## FeP2 (Pnnm, marcasite/loellingite type, for P-P, 298 K)
Experimental results
bond length: 2.237 Å

## CaS (Fm-3m, NaCl type, for Ca-S)
Experimental results
bond length: 2.843 Å

## Ag (Fm-3m, fcc, for Ag-Ag, 293 K)
Experimental results
bond length: 2.88 Å

## CoF2 (P42/mnm, rutile, for Co-F)
Experimental results
bond length: 2.04 Å